Task: give the experimental result for Yb2(SO4)3 (mean over 273-373 K, 273 to 373 K).
Answer: heat capacity 66 cal/(mol K)

Q: What heat capacity has been measured for Hg(CN)2 (mean over range, 285 to 319 K)?
A: 25 cal/(mol K).

Q: What heat capacity has been measured for HgCl2 (298 K)?
A: 18 cal/(mol K).

Task: give the experimental result for CeO2 (mean over range, 273 to 373 K).
Answer: heat capacity 15 cal/(mol K)

Task: give the experimental result for Na2Ti2O5 (298 K).
Answer: heat capacity 42 cal/(mol K)

Q: What heat capacity has been measured for PH4I (298 K)?
A: 26 cal/(mol K).

Q: What heat capacity has been measured for Pd (293 K)?
A: 6.3 cal/(mol K).

Q: What heat capacity has been measured for C (diamond, Cv, constant volume, 300 K)?
A: 1.5 cal/(mol K).